Measurements on InAs0.11Sb0.89 (film, typical value, LPE layer, 300 K) yield an electron mobility of 67000 cm²/(V s). By experiment, one obtains for SiC (P63mc, 6H, 600 K) an electron mobility of 75 cm²/(V s). By experiment, one obtains for SrTiO3 (approximate value, 298 K) an electron mobility of 6 cm²/(V s). Measurements on SiO2 (amorphous, low-field, fused quartz, drift) yield an electron mobility of 21 cm²/(V s).